Measured properties

Researchers measured Ca(NO2)2(H2O) and found that its density is 2.231 g/cm³.

When CaMg(CO3)2 (dolomite) is measured, the density is 2.88 g/cm³.

When KYF4 is measured, the density is 3.6 g/cm³.

Researchers measured ZrSiS (tetragonal, directly measured density) and found that its density is 4.91 g/cm³.

Researchers measured ZnO (powder, relative density of pigment) and found that its density is 5.6 g/cm³.

Researchers measured (KMgClSO4)4(H2O)11 (kainite) and found that its density is 2.13 g/cm³.

Researchers measured KCNO (tetragonal, 298 K) and found that its density is 2.05 g/cm³.

When Ca3Cr2(SiO4)3 (uvarovite garnet) is measured, the density is 3.75 g/cm³.

When Po (alpha) is measured, the density is 9.196 g/cm³.

When Pd (Fm-3m, fcc, 293 K) is measured, the density is 11.97 g/cm³.

Researchers measured CoCl2(H2O)6 (monoclinic) and found that its density is 1.92 g/cm³.

Researchers measured ZrO2 (ceramic, monoclinic, guideline value, technical ceramic) and found that its density is 5.6 g/cm³.

When Mg(H2O)6H3IO6 (Pc) is measured, the density is 2.45 g/cm³.

When CoSO4(H2O) (given as specific gravity) is measured, the density is 3.13 g/cm³.

Researchers measured CuInS2 (roquesite) and found that its density is 4.8 g/cm³.

When Si (crystalline, 288 to 293 K) is measured, the density is 2.34 g/cm³.